Measured properties

composition, source, superconducting temperature [K]
LuRh4B4, lab-measured, 11
In0.62Tl0.38, lab-measured, 2.8
B2OsSc (LuRuB2 type (oP16)), lab-measured, 1.3
"W5Si3 (tetragonal, T1)", lab-measured, 2.8
"LaGe2 (orthorhombic, distorted ThSi2 type)", lab-measured, 1.5
"YBa2Cu3O6.6 (ceramic, inductive onset, 5 gauss field)", lab-measured, 60
Rb3C60 (fcc), lab-measured, 29
CuS, lab-measured, 1.5